Task: give the experimental result for Fe2F5(H2O)2 (Imma, Fe(II)-F, for Fe-F).
Answer: bond length 2.1 Å

Q: What bond length has been measured for MgZn2 (P63/mmc, MgZn2 type (C14), for Mg-Zn)?
A: 3.1 Å.

Task: give the experimental result for HgF2 (CaF2 type, for Hg-F).
Answer: bond length 2.4 Å

Q: What bond length has been measured for CeFeSi (P4/nmm, PbFCl type, for Ce-Fe)?
A: 3 Å.

Q: What bond length has been measured for Ca6.4(H0.6Si2O7)2(OH)2 (killalaite, average over Ca coordination polyhedra, for Ca-O)?
A: 2.4 Å.

Q: What bond length has been measured for CuZrF6 (cubic, average Zr-F, six-coordinate Zr, for Zr-F)?
A: 2 Å.

Task: give the experimental result for AgCl (NaCl type, for Ag-Cl).
Answer: bond length 2.8 Å

Task: give the experimental result for SrBr2 (for Sr-Br).
Answer: bond length 3.2 Å

Task: give the experimental result for Na2Si3O7 (mean over octahedral Si site, for Si-O, 298 K).
Answer: bond length 1.8 Å

Task: give the experimental result for CaO (Fm-3m, NaCl type (B1), for Ca-O).
Answer: bond length 2.4 Å

Task: give the experimental result for Ca2P2O7 (β, average, bridging O, anion with 138° P-O-P angle, for P-O).
Answer: bond length 1.6 Å

Task: give the experimental result for Am (hexagonal, for Am-Am, 298 K).
Answer: bond length 3.5 Å